Reported measurements

By experiment, one obtains for Pt (molecular adsorption, for CO, 298 K) a heat of adsorption of 188 kJ/mol.

By experiment, one obtains for Au (polycrystal, zero coverage limit, for C2H4, 298 K) a heat of adsorption of 87 kJ/mol.

By experiment, one obtains for Ir ((111) face, isosteric, coverage up to 1/3, for CO, 300 K) a heat of adsorption of 147 kJ/mol.

Measurements on Ta (polycrystal, low coverage, for N2, 298 K) yield a heat of adsorption of 585 kJ/mol.

By experiment, one obtains for Fe (polycrystal, low coverage, for C2H4, 298 K) a heat of adsorption of 285 kJ/mol.

Measurements on NaCl (second-law, tracer amounts, for ZrCl4) yield a heat of adsorption of 99 kJ/mol.

Measurements on CsCl (second-law, tracer amounts, for MoCl5) yield a heat of adsorption of 76 kJ/mol.

Measurements on Al2O3 (physisorption, low coverage, for Ar) yield a heat of adsorption of 12 kJ/mol.

Measurements on Fe3O4 ((111) face, for CO) yield a heat of adsorption of 88 kJ/mol.

Measurements on Pd ((111) face, approximate value, for H2) yield a heat of adsorption of 87 kJ/mol.

Measurements on Ir ((210) face, fcc, initial (maximum) heat, for Xe, 115 K) yield a heat of adsorption of 30 kJ/mol.

By experiment, one obtains for Co (for O2) a heat of adsorption of 385 kJ/mol.

Measurements on SiO2 (quartz column surface in dry He+O2 stream, trace coverage, for PuO3) yield a heat of adsorption of 122 kJ/mol.

By experiment, one obtains for Al2O3 (powder, η, molecular adsorption, for N2) a heat of adsorption of 46 kJ/mol.

By experiment, one obtains for Al2O3 (powder, transition alumina (γ and δ,θ), zero coverage, CO species C on tetrahedral Al sites, IR band near 2230 cm-1, surface outgassed at 1023 K, for CO) a heat of adsorption of 83 kJ/mol.

Measurements on Pt (for O2) yield a heat of adsorption of 281 kJ/mol.

Measurements on TiO2 (P42/mnm, powder, rutile, differential energy at coverage 0.1, outgassed at 400 °C, for N2, 77 K) yield a heat of adsorption of 25 kJ/mol.

By experiment, one obtains for Cr2O3 ((001) face, molecular chemisorption, for CO) a heat of adsorption of 45 kJ/mol.

By experiment, one obtains for Ni ((100) face, for H2) a heat of adsorption of 94 kJ/mol.

By experiment, one obtains for W (physisorption, for Kr) a heat of adsorption of 19 kJ/mol.

By experiment, one obtains for Pd ((111) face, low coverage, for CO, 300 K) a heat of adsorption of 149 kJ/mol.

Measurements on Cr2O3 ((001) face, for H2O) yield a heat of adsorption of 53 kJ/mol.

By experiment, one obtains for Pt ((110) face, clean surface, for NO) a heat of adsorption of 160 kJ/mol.

By experiment, one obtains for Au (very low coverage, uncertainty +54/-11, another experiment gives at least 48, for Fl) a heat of adsorption of 34 kJ/mol.